{"formula": "Pb(UO2)2(PO4)2(H2O)4 (at 589 nm, middle principal value)", "source": "lab-measured", "refractive index": 1.749}